Measurements on EuSe (Fm-3m, cubic) yield a melting point of 2490 K.
By experiment, one obtains for MoC (incongruent) a melting point of 2840 K.